Values from experiment

## CaLiAl2BeAlSi2O10(OH)2 (bityite)
Lab-measured results
unit cell: a = 5.06 Å, b = 8.76 Å, c = 19.11 Å

## Au0.411Ag0.376Cu0.213 (Fm-3m, fcc, nominal composition, quenched from 600 C)
Lab-measured results
unit cell: a = 3.98 Å

## TlF
Lab-measured results
unit cell: a = 5.19 Å, b = 5.51 Å, c = 6.09 Å

## Fe2B (I4/mcm, film, boride layer on iron, 40 um depth)
Lab-measured results
unit cell: a = 5.11 Å

## Na2B4O5(OH)4(H2O)8 (borax)
Lab-measured results
unit cell: a = 11.84 Å, b = 10.63 Å

## Bi0.37Sc0.37Pb0.63Ti0.63O3 (film, approximate, pseudocubic cell)
Lab-measured results
unit cell: a = 4.05 Å

## Na4Al3Si3O12(OH) (hydroxysodalite)
Lab-measured results
unit cell: a = 8.9 Å

## PrH2 (face-centred cubic)
Lab-measured results
unit cell: a = 5.51 Å

## TbGeAl (DyGeAl type)
Lab-measured results
unit cell: a = 4.12 Å, b = 10.52 Å, c = 5.83 Å

## Ca2Zn(AsO4)2(H2O)2 (gaitite)
Lab-measured results
unit cell: a = 5.9 Å, b = 7.61 Å, c = 5.57 Å

## Ge0.25Pt0.75O2 (powder, orthorhombic CaCl2 type)
Lab-measured results
unit cell: a = 4.44 Å, b = 4.55 Å, c = 3.07 Å

## Sr1.95Mg0.05SiO4 (α'-Sr2SiO4)
Lab-measured results
unit cell: a = 7.07 Å, b = 5.67 Å, c = 9.73 Å

## Nd1.85Ce0.15CuO4 (I4/mmm, T', slightly oxygen deficient (O4-y))
Lab-measured results
unit cell: a = 3.95 Å, c = 12.08 Å

## H (P63/mmc, β (hcp), below -259.34 °C)
Lab-measured results
unit cell: a = 3.78 Å, c = 6.16 Å

## Na2Ca2(CO3)3 (shortite)
Lab-measured results
unit cell: a = 4.97 Å, b = 11.07 Å, c = 7.13 Å

## Na (bcc)
Lab-measured results
unit cell: a = 4.28 Å